Experimental results

formula & method & defect level below the conduction band [meV] \\
\hline
CdS (donor, Cd site, for In) & experiment & 33.8 \\
ZnO (donor, for O vacancy) & experiment & 300 \\
Si (donor, excited state 1s(T2), for P) & experiment & 33.9 \\
GaP (donor, P site, optical, for Te) & experiment & 92.8 \\
GaN (film, donor, Ga site, thermal activation energy, for Si) & experiment & 30 \\
SiC (P63mc, 4H, donor, cubic Si site, for P) & experiment & 60.7 \\
GaN (film, donor, Ga site, for Si) & experiment & 30.18 \\
GaP (electron trap, nearest-neighbour associate, derived from exciton localisation energy, for Cd(Ga)-O(P) associate) & experiment & 400 \\